The gap is 3.9 eV for Li2ZnSiS4 and 2.2 eV for Tl4SiS4.